Experimental results

Researchers measured Ta (153 K) and found that its linear thermal expansion coefficient is 5.9 10⁻⁶/K. Researchers measured C (Fd-3m, film, diamond, CVD polycrystalline, typical value) and found that its linear thermal expansion coefficient is 1 10⁻⁶/K. Researchers measured AgI (polycrystal, precipitated and compressed cylinder, mean of directions, 313 K) and found that its linear thermal expansion coefficient is -1.4 10⁻⁶/K. Researchers measured Te (mean linear, 273 to 373 K) and found that its linear thermal expansion coefficient is 17 10⁻⁶/K. Researchers measured SiO2 (amorphous, fused quartz fibre, axial and radial, 373 to 398 K) and found that its linear thermal expansion coefficient is 0.54 10⁻⁶/K. When ThO2 (Fm-3m, fluorite, mean coefficient up to this temperature, 1773 K) is measured, the linear thermal expansion coefficient is 10 10⁻⁶/K. Researchers measured Ag (82 to 289 K) and found that its linear thermal expansion coefficient is 17 10⁻⁶/K. Researchers measured SiO2 (amorphous, 273 to 773 K) and found that its linear thermal expansion coefficient is 0.61 10⁻⁶/K. Researchers measured Ta (1873 K) and found that its linear thermal expansion coefficient is 8.6 10⁻⁶/K. When SiC (ceramic, 97% dense, 293 to 1273 K) is measured, the linear thermal expansion coefficient is 4.6 10⁻⁶/K. When SiC (whisker) is measured, the linear thermal expansion coefficient is 4.5 10⁻⁶/K. Researchers measured Sn (β, in the basal plane, 293 K) and found that its linear thermal expansion coefficient is 16 10⁻⁶/K. Researchers measured Nb3Sn (293 K) and found that its linear thermal expansion coefficient is 7.6 10⁻⁶/K. Researchers measured Ba3B6O12 (hexagonal, along a) and found that its linear thermal expansion coefficient is 0.5 10⁻⁶/K. When (Fe0.91Mn0.09)3C (polycrystal, cementite, mean from 293 K to Curie temperature, along c, 293 K) is measured, the linear thermal expansion coefficient is 12 10⁻⁶/K. When B2O3 (amorphous, glass, 0.01 mol% Na2O, 293 to 473 K) is measured, the linear thermal expansion coefficient is 15 10⁻⁶/K. Researchers measured CdSe (hexagonal, along a) and found that its linear thermal expansion coefficient is 4.9 10⁻⁶/K. When Ni0.749Al0.225Cr0.026 (alloy prepared from pure metals, 973 K) is measured, the linear thermal expansion coefficient is 16 10⁻⁶/K. When TaSi2 (hexagonal, along a) is measured, the linear thermal expansion coefficient is 8.9 10⁻⁶/K. When BeO (ceramic, sintered, specific gravity 2.90, 298 to 773 K) is measured, the linear thermal expansion coefficient is 7.7 10⁻⁶/K. Researchers measured Y3Al5O12 (ceramic) and found that its linear thermal expansion coefficient is 8.4 10⁻⁶/K. When Hg (solid, along c, 100 K) is measured, the linear thermal expansion coefficient is 43 10⁻⁶/K. Researchers measured Pu (polycrystal, δ, high-purity sample, on heating, 613 to 713 K) and found that its linear thermal expansion coefficient is -8.6 10⁻⁶/K. Researchers measured La5Ge3 (above polymorphic transformation, 793 to 1293 K) and found that its linear thermal expansion coefficient is 11 10⁻⁶/K. Researchers measured Y3Sc2Ga3O12 (Ia-3d, garnet, Nd,Cr-doped laser crystal) and found that its linear thermal expansion coefficient is 8.1 10⁻⁶/K. Researchers measured SiO2 (amorphous, film, thermal oxide) and found that its linear thermal expansion coefficient is 0.5 10⁻⁶/K. When Ti4AlN2.9 (413 MAX phase, along a) is measured, the linear thermal expansion coefficient is 8.3 10⁻⁶/K. When TiO2 (P42/mnm, rutile, along c, 313 K) is measured, the linear thermal expansion coefficient is 9.2 10⁻⁶/K. When Zr (compact ductile metal, 1323 K) is measured, the linear thermal expansion coefficient is 8 10⁻⁶/K. When Pd (99.5% commercial purity, 273 to 373 K) is measured, the linear thermal expansion coefficient is 12 10⁻⁶/K. Researchers measured Al (99.5% pure, 293 to 573 K) and found that its linear thermal expansion coefficient is 26 10⁻⁶/K. Researchers measured Pb (fcc, 293 to 573 K) and found that its linear thermal expansion coefficient is 31 10⁻⁶/K.